{"formula": "CoSiO3 (orthopyroxene, mean of six, M2 site, for Co-O)", "source": "experimental", "bond length [Å]": 2.182}
{"formula": "Fe2.72Si0.28O4 (Fd-3m, spinel, octahedral site, for Fe-O)", "source": "experimental", "bond length [Å]": 2.078}